Pb0.927Eu0.073Te (film) by measurement -> electron mobility 45 cm²/(V s)
Si (near-intrinsic impurity level, 300 K) by measurement -> electron mobility 1700 cm²/(V s)
GaAs (F-43m, zincblende, lattice mobility, 300 K) by measurement -> electron mobility 8800 cm²/(V s)
Ga0.47In0.53As (film, 1e+15 carriers per cm³, n-type, MOCVD layer, 77 K) by measurement -> electron mobility 64000 cm²/(V s)
GaSb (film, Te-doped n-type, 1e18-1e19 cm-3, argon plasma-assisted epitaxy on GaAs, Hall) by measurement -> electron mobility 700 cm²/(V s)
AlAs (F-43m, 1e+19 carriers per cm³, zincblende, 77 K) by measurement -> electron mobility 18 cm²/(V s)
CdSe (P63mc, wurtzite, high purity, 300 K) by measurement -> electron mobility 800 cm²/(V s)
Cu0.094WO3 (1.5e+19 carriers per cm³, orthorhombic, n-type, Hall, 300 K) by measurement -> electron mobility 10 cm²/(V s)
GaP0.7As0.3 (1.8e+18 carriers per cm³, Te doped, 125 K) by measurement -> electron mobility 160 cm²/(V s)
Ge (film, epitaxial film 0.2 um thick, 300 K) by measurement -> electron mobility 100 cm²/(V s)
Si (film, 7.8e+20 carriers per cm³, phosphorus-doped polycrystalline PECVD film, Hall) by measurement -> electron mobility 17 cm²/(V s)
Al0.23Ga0.77As (film, 9.4e+15 carriers per cm³, MBE, Si-doped, grown at 780 C, V/III 2.8, Hall, 298 K) by measurement -> electron mobility 3030 cm²/(V s)
GaAs (peak value) by measurement -> electron mobility 8800 cm²/(V s)
Ge (5e+19 carriers per cm³, n-type, As-implanted ultra-shallow junction, 900 C laser anneal, excess inactive As, Hall) by measurement -> electron mobility 126 cm²/(V s)
NbO2 (low-temperature phase (distorted rutile), along a, Hall, 435 K) by measurement -> electron mobility 0.6 cm²/(V s)
Sr8Al6Ga10Si30 (4.6e+21 carriers per cm³, type I clathrate, 298 K) by measurement -> electron mobility 6.7 cm²/(V s)